{"formula": "SrZrO3 (perovskite, perovskite cell with doubled a)", "source": "lab-measured", "unit cell": "a = 8.22 Å"}
{"formula": "Hg (I4/mmm, β (body-centered tetragonal), phase formed below 79 K)", "source": "lab-measured", "unit cell": "a = 4 Å, c = 2.83 Å"}
{"formula": "CaLi2 (powder, hexagonal)", "source": "lab-measured", "unit cell": "a = 6.31 Å, c = 10.28 Å"}
{"formula": "Cu2ZnGeS4 (orthorhombic)", "source": "lab-measured", "unit cell": "c = 6.18 Å"}
{"formula": "ZnIn2S4 (hexagonal)", "source": "lab-measured", "unit cell": "a = 3.85 Å, c = 37.06 Å"}
{"formula": "Gd2O3 (cubic)", "source": "lab-measured", "unit cell": "a = 10.81 Å"}
{"formula": "AgO (mP8)", "source": "lab-measured", "unit cell": "a = 5.85 Å, b = 3.48 Å, c = 5.5 Å"}
{"formula": "Ca0.79Fe0.19Mn0.02SiO3 (ferrobustamite, natural triclinic crystal, A-centred cell)", "source": "lab-measured", "unit cell": "a = 7.83 Å, b = 7.23 Å, c = 13.93 Å"}